Experimental results

composition, source, bond length [Å]
"Ar (fcc, extrapolated to 0 K and zero pressure, for Ar-Ar, 0 K)", lab-measured, 3.76
"Ni0.5ZrS2 (P-3m1, for Zr-S)", lab-measured, 2.57
"Mg3P2 (Ia-3, Tl2O3 type, for Mg-P)", lab-measured, 2.55
"TaS3 (P21/m, monoclinic, Ta II-S(5), triangular base, for Ta-S)", lab-measured, 2.529
"Mg2P2O7 (P21/c, α, to bridging oxygen of diphosphate, for P-O, 298 K)", lab-measured, 1.57
"K2Cd(NO2)4 (second nitrite ligand, shorter bond, for N-O)", lab-measured, 1.22
"K4Mo(CN)8(H2O)2 (average, for Mo-C)", lab-measured, 2.15
"Cu (Fm-3m, fcc, for Cu-Cu)", lab-measured, 2.54
"Ba1.14Mo8O16 (Mo1-Mo2', distorted cluster, for Mo-Mo)", lab-measured, 2.546
"NH4Cl (solid, for H-N)", lab-measured, 1.03
"Ge (α, for Ge-Ge)", lab-measured, 2.45
"Ca0.997Mg0.769Fe0.221Mn0.013(CO3)2 (R-3, ankerite, for C-O)", lab-measured, 1.2843